compound & method & refractive index \\
\hline
BaSO4 (at 589 nm) & experiment & 1.64 \\
CsSc(SO4)2 (P321, at 589 nm, trigonal, anhydrous alum type, along c) & experiment & 1.563 \\
KAl3Si3O10(OH)2 (at 670 nm, muscovite, middle principal value) & experiment & 1.5899 \\
LiFeO2 (at 589 nm) & experiment & 2.14 \\
CaCO3 (at 589 nm, aragonite, greatest principal value) & experiment & 1.686 \\
CdS (hexagonal 6mm, along c) & experiment & 2.48 \\
MgF2 (polycrystal, at 5000 nm, Irtran 1) & experiment & 1.337 \\
Mg0.4Fe1.6SiO4 (Pnma, at 589 nm, olivine, natural mineral, minor Mn and Ca, least principal value) & experiment & 1.788 \\